Reported measurements

GaSb (minimum photon energy for interband absorption, 298 K) by measurement -> optical gap 0.7 eV
SbSI (powder, indirect forbidden gap, powdered single crystals, Kubelka-Munk fit, diffuse reflectance) by measurement -> optical gap 1.79 eV
LiNbO3 (amorphous, film, indirect transition, as-grown in Ar(90%)+O2(10%), optical absorption) by measurement -> optical gap 2.8 eV
Hg0.806Cd0.194Te (n-type, effective donors 2.2e16 cm-3, Burstein-Moss shifted at low temperature, infrared transmission, 150 K) by measurement -> optical gap 0.12 eV
GaAs (amorphous, film, As-rich, As/Ga = 1.05, deposited at 250 C, optical absorption) by measurement -> optical gap 1.29 eV
ZnO (film, doped with 3% Al) by measurement -> optical gap 3.37 eV
C (diamond, intrinsic absorption edge) by measurement -> optical gap 5.3 eV
Mn2V2O7 (film, indirect, UV-visible absorption) by measurement -> optical gap 1.6 eV